Q: What density has been measured for Rh (cast)?
A: 12.1 g/cm³.